Reported measurements

[experimental] CoO (periclase group): density = 6.4 g/cm³
[experimental] Zr (P63/mmc, alpha, hcp, theoretical (X-ray) density, 298 K): density = 6.5 g/cm³
[experimental] ZnSe (cubic): density = 5.3 g/cm³
[experimental] Tl2O3: density = 10 g/cm³